Reported measurements

Q: What hyperfine field has been measured for Pr2Fe17 (R-3m, Th2Zn17 type, 9d site, first of two inequivalent sextets, for Fe, 225 K)?
A: 21.2 T.

Q: What hyperfine field has been measured for Fe0.26TaS2 (for Fe)?
A: 11.2 T.

Task: give the experimental result for Gd2Co7B3 (Co 6i1 site, first of two signals, for Co, 4.2 K).
Answer: hyperfine field 7.62 T

Task: give the experimental result for Cu0.5Co0.5Fe1.97Sm0.03O4 (Fd-3m, powder, spinel, A site, for Fe, 298 K).
Answer: hyperfine field 48.67 T

Q: What hyperfine field has been measured for Sm (for Sm)?
A: 330 T.

Task: give the experimental result for NiFe2O4 (Fd-3m, ceramic, spinel, tetrahedral (A) site, bulk value, fully inverse, for Fe, 3 K).
Answer: hyperfine field 51.62 T

Task: give the experimental result for LaCo12B6 (low-field line, Co in domains, for Co, 4.2 K).
Answer: hyperfine field 3.88 T

Task: give the experimental result for KFeS2 (saturation value, for Fe).
Answer: hyperfine field 23.7 T

Q: What hyperfine field has been measured for Co (Sn-119 impurity in Co host, for Sn, 100 K)?
A: 2.1 T.

Q: What hyperfine field has been measured for Co (dilute 57Fe in Co, present as impurity phase, for Fe, 293 K)?
A: 31 T.

Task: give the experimental result for CuFe0.965Ga0.035O2 (sextet with spins 26° from c-axis, for Fe, 4.2 K).
Answer: hyperfine field 49.7 T

Q: What hyperfine field has been measured for Fe (dilute impurity in iron host, for Br)?
A: 84 T.

Task: give the experimental result for Mg0.9Y0.1Fe1.967O4 (powder, spinel, octahedral B site, average of distribution, fine-grained sol-gel powder, for Fe, 10 K).
Answer: hyperfine field 51.7 T

Q: What hyperfine field has been measured for LaFe0.2Co11.8B6 (mean over Fe sites, for Fe)?
A: 15.8 T.

Task: give the experimental result for La0.5Ca0.5FeO2.75 (octahedral site, first of two components, for Fe, 295 K).
Answer: hyperfine field 53.9 T

Task: give the experimental result for Fe3P (powder, tetragonal, FeI site, ball-milled multiphase powder, for Fe).
Answer: hyperfine field 29.1 T

Task: give the experimental result for Ti0.85Fe0.15O2 (P42/mnm, polycrystal, rutile, sextet 3 of three, for Fe, 4.3 K).
Answer: hyperfine field 43.7 T

Q: What hyperfine field has been measured for Ni (at dilute implanted Tm impurity, substitutional site, extrapolated to 0 K, for Tm)?
A: 143 T.

Task: give the experimental result for FeOOH (feroxyhyte, for Fe, 295 K).
Answer: hyperfine field 42 T

Q: What hyperfine field has been measured for Fe2O3 (maghemite (γ), higher-field of two sextets, for Fe, 77 K)?
A: 52.8 T.

Q: What hyperfine field has been measured for NiMnSb (F-43m, C1b half-Heusler, for Sb, 300 K)?
A: 27.55 T.

Q: What hyperfine field has been measured for NpCu4Al8 (effective field from slow paramagnetic relaxation, lowest temperatures, no magnetic order, for Np)?
A: 330 T.

Q: What hyperfine field has been measured for Gd2Co14B (8j1 site, for Co, 4.2 K)?
A: 13.11 T.

Q: What hyperfine field has been measured for Fe3O4 (octahedral site, listed as Fe2+, for Fe, 50 K)?
A: 46.5 T.

Task: give the experimental result for NpPd3 (for Np, 4.2 K).
Answer: hyperfine field 335 T

Task: give the experimental result for Pr2Fe17 (R-3m, Th2Zn17 type, 18f site, second of two inequivalent sextets, for Fe, 85 K).
Answer: hyperfine field 26.4 T

Q: What hyperfine field has been measured for Fe3O4 (A site, Fe(III), for Fe, 298 K)?
A: 49.3 T.

Q: What hyperfine field has been measured for Ho2Co7B3 (Co 6i1 site, second of two signals, for Co, 4.2 K)?
A: 4.43 T.

Task: give the experimental result for Ce3Co11B4 (6i site, for Co, 1.4 K).
Answer: hyperfine field 3.34 T

Q: What hyperfine field has been measured for FeB (powder, FeB component in ball-milled Fe-Pt-B powder, for Fe, 298 K)?
A: 10.1 T.

Q: What hyperfine field has been measured for Ho3Fe5O12 (garnet, tetrahedral d site, for Fe, 77 K)?
A: 47.6 T.

Q: What hyperfine field has been measured for FeO(OH) (akaganeite (β), weak third sextet S3, attributed to spin hopping between sites, for Fe, 30 K)?
A: 46.9 T.